Measured properties

As measured, PbSe (Fm-3m, rocksalt, direct, at L point, 300 K) is found to have a band gap of 0.3 eV.